Experimental results

- Ca6Al2(SO4)3(OH)12(H2O)26 (ettringite): volume thermal expansion coefficient (experimental) 106 10⁻⁶/K
- K (298 K): volume thermal expansion coefficient (experimental) 249 10⁻⁶/K
- Sr5(PO4)3Br (apatite, 298 to 1173 K): volume thermal expansion coefficient (experimental) 47.7 10⁻⁶/K
- H2O (P63/mmc, ice Ih, 273.15 K): volume thermal expansion coefficient (experimental) 160 10⁻⁶/K
- KCr(SO4)2(H2O)12 (85 to 290 K): volume thermal expansion coefficient (experimental) 36.5 10⁻⁶/K
- NH4Cl (Pm-3m, CsCl type (B2), mean over range spanning the -30.6 C transition, 195 to 292 K): volume thermal expansion coefficient (experimental) 280 10⁻⁶/K
- MgCr2O4 (Fd-3m, picrochromite, 300 K): volume thermal expansion coefficient (experimental) 16.5 10⁻⁶/K
- MgO (Fm-3m, rock salt, 300 K): volume thermal expansion coefficient (experimental) 31.5 10⁻⁶/K
- Na (293 K): volume thermal expansion coefficient (experimental) 213 10⁻⁶/K
- ZnO (zincite, 298 K): volume thermal expansion coefficient (experimental) 15 10⁻⁶/K
- CrOBr (78 to 300 K): volume thermal expansion coefficient (experimental) 31 10⁻⁶/K
- W (three times linear coefficient): volume thermal expansion coefficient (experimental) 14 10⁻⁶/K
- SiO2 (β-quartz, mean in the high-temperature β field, relative to volume extrapolated to 298 K): volume thermal expansion coefficient (experimental) -7.7 10⁻⁶/K
- SO3 (Pna21, γ (ice-like), 83 to 195 K): volume thermal expansion coefficient (experimental) 280 10⁻⁶/K
- CaF2 (Fm-3m, fluorite, 293 K): volume thermal expansion coefficient (experimental) 60.65 10⁻⁶/K
- Mg3Al2Si3O12 (pyrope garnet, 298 K): volume thermal expansion coefficient (experimental) 26.3 10⁻⁶/K
- MgBaF4 (orthorhombic, 293 K): volume thermal expansion coefficient (experimental) 52.5 10⁻⁶/K
- SrF2: volume thermal expansion coefficient (experimental) 60 10⁻⁶/K
- MgSiO3 (Pbcn, protoenstatite, 1300 K): volume thermal expansion coefficient (experimental) 40 10⁻⁶/K
- Ca3Al2(SiO4)3 (grossular garnet, 1000 K): volume thermal expansion coefficient (experimental) 28.8 10⁻⁶/K
- CaS (mean over range, 303 to 348 K): volume thermal expansion coefficient (experimental) 51 10⁻⁶/K
- LiCl (fcc, 300 K): volume thermal expansion coefficient (experimental) 132 10⁻⁶/K
- PbI2 (293 to 423 K): volume thermal expansion coefficient (experimental) 108 10⁻⁶/K
- K (220.8 K): volume thermal expansion coefficient (experimental) 205.2 10⁻⁶/K